Measurements on Na2PtF6 (powder, hexagonal) yield a unit cell of a = 9.41 Å, c = 5.16 Å.
Measurements on Sm4S3(Si2O7) yield a unit cell of c = 13.93 Å.
By experiment, one obtains for Ce0.925Sr0.075O1.925 (Fm-3m, fluorite) a unit cell of a = 5.42 Å.
Measurements on CaY2(CO3)4(H2O)6 (kimuraite-(Y), natural mineral, Y 75% of rare earths) yield a unit cell of a = 9.25 Å, b = 23.98 Å, c = 6.04 Å.
By experiment, one obtains for Ag2S (α, cubic, high-temperature modification) a unit cell of a = 4.88 Å.
Measurements on K2BaFe(NO2)6 (J2_1 or related structure) yield a unit cell of a = 10.43 Å.
By experiment, one obtains for Ti5Se8 (monoclinic) a unit cell of a = 6.19 Å.
Measurements on PbCuAsS3 (seligmannite) yield a unit cell of a = 8.04 Å, b = 8.66 Å.
Measurements on SnMg2O4 (Fd-3m, H1_1 (spinel type)) yield a unit cell of a = 8.6 Å.
By experiment, one obtains for NH4MnCl3 (Pm-3m, powder, cubic perovskite) a unit cell of a = 5.06 Å.
Measurements on Rb (Im-3m, bcc, 5 K) yield a unit cell of a = 5.58 Å.
By experiment, one obtains for PuC0.94 (Fm-3m, B1) a unit cell of a = 4.97 Å.
Measurements on Pb4Mo4VSbS15 (powder, merelaniite, triclinic pseudo-tetragonal (Q) PbS-type layer subcell) yield a unit cell of a = 5.92 Å, b = 5.99 Å, c = 12.08 Å.
Measurements on CoSb2 (arsenopyrite type) yield a unit cell of a = 6.51 Å, b = 6.38 Å, c = 6.54 Å.
By experiment, one obtains for AgAuCl4 a unit cell of a = 13.22 Å, b = 4.1 Å, c = 13.09 Å.
By experiment, one obtains for Na (P63/mmc, α, hcp, below -233 C) a unit cell of a = 3.77 Å, c = 6.15 Å.
Measurements on Tb4Ni10Ga21 (Ho4Ni10Ga21 type) yield a unit cell of a = 20.84 Å, b = 15.44 Å, c = 4.09 Å.
Measurements on NaCrSe2 (R-3m, α-NaFeO2 type, hexagonal axes) yield a unit cell of a = 3.71 Å.
By experiment, one obtains for Au61.2Sn24.5Eu14.3 (2/1 approximant, Tsai-type) a unit cell of a = 24.87 Å.
By experiment, one obtains for CaAl10O15F2 a unit cell of a = 5.53 Å, c = 21.79 Å.
Measurements on Ba3NdRu2O9 (P63/mmc, 6H perovskite) yield a unit cell of a = 5.93 Å, c = 14.76 Å.
Measurements on KRbMnF4 (tetragonal) yield a unit cell of c = 13.66 Å.
Measurements on In2Mo15Se19 (R-3c) yield a unit cell of a = 9.69 Å, c = 58.1 Å.
Measurements on CdI2 (P-3m1, CdI2 type (C6)) yield a unit cell of a = 4.26 Å, c = 6.86 Å.